## PrBa2Cu3O7 (orthorhombic RE-123, Pr spins, for Pr)
Experimental results
magnetic order: antiferromagnetic

## U(Ni0.25Cu0.75)2Ge2 (I4/mmm, ThCr2Si2 type)
Experimental results
magnetic order: ferromagnetic

## Nd2Ir2O7 (all-in-all-out order, zero field)
Experimental results
magnetic order: antiferromagnetic

## TbCu2In (Fm-3m, L2_1 Heusler)
Experimental results
magnetic order: antiferromagnetic

## SrFeO2.5 (powder, brownmillerite, moments along c axis)
Experimental results
magnetic order: antiferromagnetic

## PdCo (fcc)
Experimental results
magnetic order: ferromagnetic

## YMn2Ge2 (Mn moments)
Experimental results
magnetic order: antiferromagnetic

## Pr (P63/mmc, α, hcp, sinusoidal structure)
Experimental results
magnetic order: antiferromagnetic

## EuC6 (stage-1 graphite intercalation compound, zero field, frustrated triangular in-plane spins)
Experimental results
magnetic order: antiferromagnetic

## UCu5 (F-43m, AuBe5 type)
Experimental results
magnetic order: antiferromagnetic

## La0.5Ca0.5MnO3 (CE type, charge- and orbital-ordered, zero field)
Experimental results
magnetic order: antiferromagnetic

## NiO (bulk)
Experimental results
magnetic order: antiferromagnetic